Laboratory data

In the laboratory, Si (bistable, one of two configurations, for Au-Cu pair) shows a defect level above the valence band of 0.32 eV.
In the laboratory, Si (for Hg) shows a defect level above the valence band of 0.36 eV.
In the laboratory, Ge (double acceptor, second ionisation level, for Cr) shows a defect level above the valence band of 0.12 eV.
According to lab measurements, GaAs (F-43m, zincblende, acceptor, Ga site, for Mn) has a defect level above the valence band of 0.11 eV.
In the laboratory, Si (donor 0/+, supposedly substitutional, for Ag) shows a defect level above the valence band of 0.34 eV.
In the laboratory, GaAs (acceptor, As site, for Pb) shows a defect level above the valence band of 0.12 eV.
In the laboratory, Ge (acceptor, for Zn) shows a defect level above the valence band of 0.032 eV.
In the laboratory, Si ((0/-), activation enthalpy, for NiH2 complex) shows a defect level above the valence band of 0.58 eV.
According to lab measurements, CdSe (donor (0/+), substitutional on cation site, for Ni) has a defect level above the valence band of 0.32 eV.
According to lab measurements, Ge (first acceptor level, Cu-, for Cu) has a defect level above the valence band of 0.04 eV.
In the laboratory, BN (F-43m, cubic (zincblende), acceptor, activation energy from electrical properties, for Be) shows a defect level above the valence band of 0.23 eV.
In the laboratory, C (diamond, acceptor, isolated substitutional boron, for B) shows a defect level above the valence band of 0.37 eV.
According to lab measurements, Ge (radiation defect, 1 MeV electron irradiation, for vacancy) has a defect level above the valence band of 0.36 eV.
In the laboratory, InP (F-43m, acceptor, for Mn) shows a defect level above the valence band of 0.27 eV.
According to lab measurements, GaAs (for Cr) has a defect level above the valence band of 0.7 eV.
According to lab measurements, GaAs (acceptor, complex centre, Si ion-implanted, for Si) has a defect level above the valence band of 0.23 eV.
According to lab measurements, Ge (substitutional, donor (+/0), apparent activation energy, for Co) has a defect level above the valence band of 0.086 eV.
In the laboratory, Si (for V-Au complex) shows a defect level above the valence band of 0.42 eV.
According to lab measurements, Ge (acceptor, second ionization level (E2), for Co) has a defect level above the valence band of 0.43 eV.
In the laboratory, Si (grown-in impurity, for Cr) shows a defect level above the valence band of 0.31 eV.
According to lab measurements, GaN (acceptor, -/0 transition, Ga site, for Zn) has a defect level above the valence band of 0.4 eV.
In the laboratory, Ge (second of two acceptor levels, for vacancy-oxygen pair) shows a defect level above the valence band of 0.49 eV.
In the laboratory, Ge (single acceptor, substitutional, 0/-, for Ni) shows a defect level above the valence band of 0.22 eV.
In the laboratory, ZnSe (acceptor (-/0), substitutional on cation site, for Cr) shows a defect level above the valence band of 2.1 eV.